Reported measurements

By experiment, one obtains for Na4P2O7(H2O)10 (at 589 nm, middle principal value) a refractive index of 1.4525.